Q: What heat capacity has been measured for Y5Si3 (293.8 K)?
A: 187.1 J/(mol K).

Q: What heat capacity has been measured for Nb (bcc, 298 K)?
A: 24.7 J/(mol K).

Q: What heat capacity has been measured for Mg2V2O7 (298 K)?
A: 201.79 J/(mol K).

Task: give the experimental result for Pb.
Answer: heat capacity 26.89 J/(mol K)

Q: What heat capacity has been measured for CaSO4 (soluble β, 298.15 K)?
A: 99.6 J/(mol K).

Q: What heat capacity has been measured for Cu (mean over the range, 293 to 373 K)?
A: 25 J/(mol K).

Task: give the experimental result for Ag (approximate, at ordinary temperatures).
Answer: heat capacity 25.3 J/(mol K)

Q: What heat capacity has been measured for K2Cr2O7 (298 K)?
A: 219.7 J/(mol K).

Task: give the experimental result for Al2O3 (polycrystal, 98% dense, 300 K).
Answer: heat capacity 79.5 J/(mol K)

Q: What heat capacity has been measured for MgAl2O4 (spinel, 298 K)?
A: 115.94 J/(mol K).

Q: What heat capacity has been measured for MgCl2(H2O)6 (C2/m, bischofite, 298 K)?
A: 315.8 J/(mol K).

Q: What heat capacity has been measured for AgNO3 (298 K)?
A: 93.1 J/(mol K).

Q: What heat capacity has been measured for S (rhombic, 298 K)?
A: 22.64 J/(mol K).

Q: What heat capacity has been measured for UO2(NO3)2(H2O)6 (298 K)?
A: 466.9 J/(mol K).

Q: What heat capacity has been measured for MgSiO3 (enstatite, 298 K)?
A: 83.09 J/(mol K).

Q: What heat capacity has been measured for MoO3 (298 K)?
A: 74.98 J/(mol K).